Values from experiment

- CoSb3 (Im-3, skutterudite, 99% dense, 298 K): transverse speed of sound (lab-measured) 2.83 km/s
- KMg3AlSi3O10(OH)2 (phlogopite, displacement along [010]; density 2.82 g/cm3, along [001]): transverse speed of sound (lab-measured) 1.51 km/s
- MgSiO3 (R-3, ilmenite, isotropic average from elastic moduli, 298 K): transverse speed of sound (lab-measured) 5.89 km/s
- CsI (along [100], 293 K): transverse speed of sound (lab-measured) 1.17 km/s
- Cu (rolled, isotropic): transverse speed of sound (lab-measured) 2.27 km/s
- BaF2 (polarised along [1-10], along [110], 298 K): transverse speed of sound (lab-measured) 2.3 km/s
- V (along [111], 293 K): transverse speed of sound (lab-measured) 2.9 km/s
- KAl2(Si3Al)O10(OH)2 (muscovite): transverse speed of sound (lab-measured) 3.33 km/s
- Ag: transverse speed of sound (lab-measured) 1.7 km/s
- FeBO3 (trigonal, Hill average of single-crystal stiffnesses, 298 K): transverse speed of sound (lab-measured) 5.186 km/s
- Ba8Al15Si31 (sample A, density 3.196 g/cm3, 298 K): transverse speed of sound (lab-measured) 3.5 km/s
- Ba0.075Sr0.025Yb0.1Co4Sb12 (Im-3, polycrystal, filled skutterudite, 99.4% dense, ball milled and hot pressed, 298 K): transverse speed of sound (lab-measured) 2.79 km/s
- Fe (cubic, 0 K): transverse speed of sound (lab-measured) 3.23 km/s
- Mg0.66Fe2.34Al2(SiO4)3 (Ia-3d, garnet, 298 K): transverse speed of sound (lab-measured) 4.76 km/s
- Na2Al2Si3O10(H2O)2 (natrolite, displacement along [001], along [010]): transverse speed of sound (lab-measured) 2.94 km/s
- (ZrO2)0.88(Y2O3)0.12 (Fm-3m, fluorite, Hill average from single-crystal constants, 298 K): transverse speed of sound (lab-measured) 3.808 km/s
- ZnS (hexagonal, along c, 293 K): transverse speed of sound (lab-measured) 2.647 km/s
- Sr: transverse speed of sound (lab-measured) 1.45 km/s
- Y3Al5O12: transverse speed of sound (lab-measured) 4.95 km/s
- LiNbO3 (particle motion along x1, along c): transverse speed of sound (lab-measured) 3.59 km/s
- GaAs: transverse speed of sound (lab-measured) 3.01 km/s
- CdTiO3 (polycrystal, perovskite structure, bulk density 6.11 g/cm3): transverse speed of sound (lab-measured) 3.94 km/s
- Na0.62WO3 (cubic, Hill average from measured single-crystal constants, 508 K): transverse speed of sound (lab-measured) 4.113 km/s
- Ni (isotropic): transverse speed of sound (lab-measured) 3 km/s